Measured properties

## Pd (Richardson plot, bulk metal)
Measured results
work function: 4.99 eV